Experimental results

As measured, GdCo12B6 (R-3m, SrNi12B6 type) is found to have a Curie temperature of 163 K.
As measured, GdN is found to have a Curie temperature of 72 K.
Ni2Mn1.38In0.62 (polycrystal, austenite, austenite phase, transforms to martensite on cooling) was studied experimentally, and its Curie temperature equals 321 K.
Ni0.3Zn0.7Fe2O4 (ferromagnetic Curie point, lower end of the magnetic transition region) was studied experimentally, and its Curie temperature equals 295 K.
La0.8Sr0.2CoO3 (R-3c, polycrystal, rhombohedral perovskite, from inverse magnetization extrapolation at 0.1 T, cluster-glass-like ferromagnet) was studied experimentally, and its Curie temperature equals 190 K.
As measured, La0.9Ca0.1MnO3 (Pnma) is found to have a Curie temperature of 160 K.
Fe0.75Pt0.25 (disordered) was studied experimentally, and its Curie temperature equals 350 K.
As measured, Ni85P15 (amorphous) is found to have a Curie temperature of 190 K.
As measured, La0.7Sr0.3MnO3 is found to have a Curie temperature of 364.5 K.
As measured, FePt is found to have a Curie temperature of 743 K.
Cu2OSeO3 (helimagnetic ordering) was studied experimentally, and its Curie temperature equals 59 K.
As measured, Er0.86Gd0.14Al2 (Fd-3m, MgCu2 type, approximate; zero-field heat capacity anomaly is broad, 15 to 30 K) is found to have a Curie temperature of 40 K.
DyAl2 (Fd-3m, MgCu2 type) was studied experimentally, and its Curie temperature equals 64 K.
As measured, Pd0.92Co0.08 (zero pressure) is found to have a Curie temperature of 281 K.
Dy (P63/mmc, hcp, ferromagnetic to helimagnetic transition) was studied experimentally, and its Curie temperature equals 85 K.
U3Sb4 (I-43d, Th3P4 type) was studied experimentally, and its Curie temperature equals 146 K.